{"formula": "YAs (Fm-3m, NaCl type (B1), for Y-As)", "source": "experimental", "bond length [Å]": 2.89}
{"formula": "Co81.5B18.5 (amorphous, for B-Co)", "source": "experimental", "bond length [Å]": 2.07}
{"formula": "Pb (fcc, for Pb-Pb, 298 K)", "source": "experimental", "bond length [Å]": 3.5}
{"formula": "Nb3Cl5O2 (Pmmn, Nb2-Cl2, inner ligand, for Nb-Cl)", "source": "experimental", "bond length [Å]": 2.414}